FeCl3(H2O)6 (for Fe) | measured | quadrupole splitting 1 mm/s